Measured properties

- Na2CO3(H2O)10 (solid): thermal conductivity (experimental) 0.51 W/(m K)
- Pd (Fm-3m, fcc, 293 K): thermal conductivity (experimental) 70.3 W/(m K)
- B (crystalline): thermal conductivity (experimental) 27 W/(m K)
- PbTe (lattice part, approximate, 298 K): thermal conductivity (experimental) 2 W/(m K)
- Y3Al5O12 (Ia-3d, garnet, 300 K): thermal conductivity (experimental) 10.3 W/(m K)
- BaY2O4 (orthorhombic, 1273 K): thermal conductivity (experimental) 2 W/(m K)
- Si (bulk, 300 K): thermal conductivity (experimental) 156 W/(m K)
- Al6Si2O13 (ceramic, mullite, corrected to zero porosity, 873 K): thermal conductivity (experimental) 4.06 W/(m K)
- Al2O3 (sapphire): thermal conductivity (experimental) 33 W/(m K)
- CrB2 (hexagonal): thermal conductivity (experimental) 20.4 W/(m K)
- Al2O3 (ceramic, 99.1% pure, cold pressed and sintered, 1173 K): thermal conductivity (experimental) 7.11 W/(m K)
- Al2O3 (ceramic, 99.5% pure, over 98% dense, 1773.15 K): thermal conductivity (experimental) 6.23 W/(m K)